Reported measurements

CuAlS2 | experimental | band gap 3.5 eV
SiC (F-43m, 3C (cubic, zinc blende), excitonic gap, exciton binding energy not added) | experimental | band gap 2.4 eV
ZnS | experimental | band gap 3.4 eV
KInSn2S6 (trigonal) | experimental | band gap 2.2 eV
CdTe (direct, at liquid helium temperature, 4 K) | experimental | band gap 1.6 eV
GaAs (direct, epitaxial, electroreflectivity, 300 K) | experimental | band gap 1.4 eV
ZnS (P63mc, wurtzite, 298 K) | experimental | band gap 3.7 eV
CuInSe2 (I-42d, film, chalcopyrite, direct, wavelength modulated absorption, 100 K) | experimental | band gap 1.0 eV
GaN (300 K) | experimental | band gap 3.4 eV
K4GeP4S12 (monoclinic) | experimental | band gap 3.0 eV
SrTiO3 (perovskite, approximate) | experimental | band gap 3.2 eV
AlN (film, wurtzite, 300 K) | experimental | band gap 6.0 eV
Pb0.96Mn0.04Se (direct, approximate, optical absorption, 300 K) | experimental | band gap 0.4 eV
Lu2O3 (film, XPS) | experimental | band gap 6.0 eV
CdS (P63mc, wurtzite, direct, 300 K) | experimental | band gap 2.5 eV
CdSe (cubic, 300 K) | experimental | band gap 1.7 eV
NiS2 (vaesite) | experimental | band gap 0.3 eV
GaAs (F-43m, zinc blende) | experimental | band gap 1.5 eV
Li2Ga2GeS6 | experimental | band gap 3.6 eV
Mg2Sn (Fm-3m, antifluorite, 298 K) | experimental | band gap 0.2 eV
P (monolayer, phosphorene) | experimental | band gap 2.0 eV
AgBr | experimental | band gap 2.8 eV
PbS (galena, approximate value) | experimental | band gap 0.4 eV
CoSb3 (Im-3, skutterudite, Shubnikov-de Haas) | experimental | band gap 0.035 eV